Values from experiment

compound & method & transition pressure [GPa] \\
\hline
MgSiO3 (perovskite, to post-perovskite, Au pressure standard, 2500 K) & experiment & 113.5 \\
AlP (F-43m, zincblende, to NiAs structure, equilibrium value, large hysteresis) & experiment & 9.5 \\
AmBi (Fm-3m, NaCl type, to tP2-MnHg type, 298 K) & experiment & 14 \\
Ce (Fm-3m, cF4-Cu type, to collapsed cF4-Cu type, 298 K) & experiment & 0.76 \\